Values from experiment

According to lab measurements, URu2Si2 (80 K) has an elastic constant C11 of 262 GPa.

According to lab measurements, NiZr2 (293 K) has an elastic constant C11 of 155 GPa.

According to lab measurements, SrMoO4 has an elastic constant C11 of 115 GPa.

According to lab measurements, GaAs (F-43m, cubic ZnS structure) has an elastic constant C11 of 118 GPa.

In the laboratory, Na (Im-3m, bcc, 298 K) shows an elastic constant C11 of 7.7 GPa.

According to lab measurements, NaCl (cubic, adiabatic, 298 K) has an elastic constant C11 of 49 GPa.

According to lab measurements, W (adiabatic, 298 K) has an elastic constant C11 of 523 GPa.

According to lab measurements, KH2PO4 (293 K) has an elastic constant C11 of 69 GPa.